- Ag (IPTS-68 scale): melting point (measured) 961.93 °C
- OsO4 (yellow): melting point (measured) 39.5 °C
- Zn: melting point (measured) 419 °C
- HoB6 (Pm-3m, cubic, CsCl type): melting point (measured) 2180 °C
- S (S_II): melting point (measured) 119.2 °C
- H2O2 (solid): melting point (measured) -0.4 °C
- Se: melting point (measured) 220.1 °C
- InSb (cubic): melting point (measured) 535 °C
- Ca2B2O5: melting point (measured) 1304 °C
- NiBr2 (hexagonal): melting point (measured) 963 °C
- RbBr0.48I0.52 (solid solution, melting minimum): melting point (measured) 618 °C
- TiBe2 (approximate): melting point (measured) 1427 °C